Measured properties

composition & method & microindentation hardness [GPa] \\
\hline
ZnSiP2 (I-42d, chalcopyrite) & experiment & 11 \\
CdS (P63mc, (11-20) face, wurtzite, 300 K) & experiment & 1.2 \\